Task: give the experimental result for Ti (dilute, for Mo, 1173 to 1523 K).
Answer: diffusion prefactor D0 0.008 cm²/s

Q: What diffusion prefactor D0 has been measured for U (gamma, for H, 1073 to 1243 K)?
A: 0.0015 cm²/s.